composition	unit cell (measured)
Ge4Bi2Te7 (trigonal)	a = 4.282 Å
Cr6Ga2S12 (Fd-3m, powder, spinel)	a = 9.895 Å
YP (Fm-3m, NaCl type)	a = 5.661 Å
Y3Al5O12 (Ia-3d, garnet, Ce-doped commercial phosphor SDL 3500)	a = 12.022 Å